ZnSc2S4 is a semiconductor. Its band gap is around 2.1 eV. ZnCaOS is a wide-gap material whose band gap is 3.7 eV.